- GaAs0.71P0.29 (film, direct, n~1e17 cm-3, optical, 77 K): band gap (measured) 1.8 eV
- Ga2Te3 (sphalerite, 298 K): band gap (measured) 1.4 eV
- Si (indirect, 300 K): band gap (measured) 1.1 eV
- ZnO (P63mc, wurtzite, direct, to A valence band, 4.2 K): band gap (measured) 3.4 eV